Measured properties

| composition | bulk modulus [GPa], measured |
|---|---|
| CdTe (F-43m, zincblende) | 44.5 |
| EuO (Fm-3m, halite, isothermal, K' fixed at 4, 298 K) | 97 |
| Na0.70WO3 (perovskite, linear P-V fit) | 91 |
| Pt (298 K) | 277 |
| V (isothermal) | 176.4 |
| Li | 11.8 |
| NaBr | 20.4 |
| NaI (polycrystal, 298 K) | 16 |
| KCl (Fm-3m, rock salt, isothermal, from single-crystal elastic constants, 298 K) | 17.16 |
| MgCO3 (magnesite) | 114 |
| Ca3Fe2Si3O12 (andradite, garnet, adiabatic, 96 mol% andradite, 298 K) | 157 |
| Sb (298 K) | 38.3 |
| Mg0.83Fe0.17O (polycrystal, adiabatic) | 165.5 |
| CaCO3 (R-3c, polycrystal, calcite, adiabatic, polycrystalline average, 298 K) | 73 |
| PbMoO4 (wulfenite, adiabatic, 298 K) | 70.8 |
| CaF2 | 82.7 |